When TiO2 (film, at 1 kHz, anodized film) is measured, the static permittivity is 50.
When NdTiTaO6 (ceramic, aeschynite, at microwave frequency) is measured, the static permittivity is 43.1.
Researchers measured CaF2 (Fm-3m, fluorite, 298 K) and found that its static permittivity is 6.92.
Researchers measured Si (amorphous) and found that its static permittivity is 12.
When SrTiO3 (cubic perovskite, at microwave frequency) is measured, the static permittivity is 304.
Researchers measured Ba4.5Nd9Ti18O54 (ceramic, at microwave frequencies) and found that its static permittivity is 84.
When Al2O3 (ceramic, 99.5% Al2O3, microwave substrate) is measured, the static permittivity is 9.4.
Researchers measured GaN (wurtzite, 298 K) and found that its static permittivity is 9.
When Pb0.92La0.08(Zr0.8Ti0.2)0.98O3 (ceramic, fired at 1350 C, after 4 kV/mm DC treatment, 298 K) is measured, the static permittivity is 2350.
When (NH4)6Sb4(SO4)3F12 (perpendicular to c, independent of temperature, along a) is measured, the static permittivity is 7.6.
Researchers measured BiFeO3 (at 1 MHz, 298 K) and found that its static permittivity is 30.
When NH4NO3 (solid, 5 to 50 kHz, 322 K) is measured, the static permittivity is 10.7.
When Al6Si2O13 (mullite) is measured, the static permittivity is 7.
When InSb (F-43m, zincblende) is measured, the static permittivity is 17.72.
Researchers measured GdBa2HfO5.5 (at 10 MHz, 300 K) and found that its static permittivity is 20.
When SmScO3 (perovskite) is measured, the static permittivity is 18.
When GaPO4 (low-temperature form, point group 32, unclamped, at 1 kHz, along a, 298 K) is measured, the static permittivity is 6.1.
When Al2O3 (sapphire, at 900 GHz, in the basal plane, 298 K) is measured, the static permittivity is 9.42.
Researchers measured InP and found that its static permittivity is 11.7.
When BaTi4O9 (microwave frequency, dielectric resonator material) is measured, the static permittivity is 38.
When NH4Cl (solid, at 1 MHz, 293 K) is measured, the static permittivity is 7.
Researchers measured CdBr2 (R-3m, C19, low frequency) and found that its static permittivity is 8.6.
Researchers measured KCl (Fm-3m, rock-salt, 80 K) and found that its static permittivity is 4.59.
When KH2PO4 (unclamped, along a) is measured, the static permittivity is 42.
Researchers measured SrTiO3 (ceramic, approximate) and found that its static permittivity is 300.
When Sr0.6Ba0.4Nb2O6 (tungsten bronze, along a) is measured, the static permittivity is 470.
Researchers measured LiGaO2 (effective value for high-frequency thickness-mode transducer, along b) and found that its static permittivity is 6.
When PbZr0.53Ti0.47O3 (ceramic, poled, constant stress (eps33T), along poling axis) is measured, the static permittivity is 544.
Researchers measured LiNbO3 (approximate, at 1 MHz, along c, 298 K) and found that its static permittivity is 30.
Researchers measured AlSb (F-43m, zincblende, 300 K) and found that its static permittivity is 11.
When Hg0.91Mn0.09Te (295 K) is measured, the static permittivity is 13.7.
When BeO (substrate, typical value) is measured, the static permittivity is 6.6.